Values from experiment

By experiment, one obtains for Ca (298.15 K) a heat capacity of 26.28 J/(mol K).

Measurements on InSb (F-43m, zincblende, 273 K) yield a heat capacity of 49.1 J/(mol K).